- HfO2 (film, sputtered film, visible range): refractive index (lab-measured) 2
- NaCl (approximately 1-5 um wavelength): refractive index (lab-measured) 1.54
- TeO2 (at 633 nm, circularly polarised light): refractive index (lab-measured) 2.26
- RbCr(SO4)2(H2O)12 (at 656.3 nm, alum): refractive index (lab-measured) 1.4787